Laboratory data

H2S2 | lab-measured | melting point -88 °C
K2Ta10O26 (incongruent) | lab-measured | melting point 1645 °C
OsSi2 (incongruent (peritectic)) | lab-measured | melting point 1640 °C
BaO (relative to alumina at 2042 C) | lab-measured | melting point 2010 °C
K | lab-measured | melting point 62.3 °C
O2 (cubic) | lab-measured | melting point -218.7 °C
PbS (cubic) | lab-measured | melting point 1113 °C
SnS (high herzenbergite, slightly Sn-deficient Sn1-xS) | lab-measured | melting point 879 °C
K3CrCl6 | lab-measured | melting point 840 °C
TlI (Pm-3m, cubic) | lab-measured | melting point 440 °C
Se (metallic selenium) | lab-measured | melting point 217 °C
Pt0.779Rh0.221 | lab-measured | melting point 1850 °C
B | lab-measured | melting point 2075 °C
Mn5Si3 | lab-measured | melting point 1283.2 °C
BiI3 | lab-measured | melting point 408 °C
Ce3S4 (approximate) | lab-measured | melting point 2000 °C
Ge (diamond type) | lab-measured | melting point 937 °C
GaSb (F-43m, zinc-blende) | lab-measured | melting point 709.6 °C
Na2SiO3 (polycrystal, anhydrous) | lab-measured | melting point 1089 °C
K2WO4 | lab-measured | melting point 916 °C
PbSO4 (Pnma, anglesite) | lab-measured | melting point 1087 °C
K2Cr2O7 (triclinic) | lab-measured | melting point 398 °C
ThO2 (approximate) | lab-measured | melting point 3350 °C
P2O5 (orthorhombic O'-form) | lab-measured | melting point 580 °C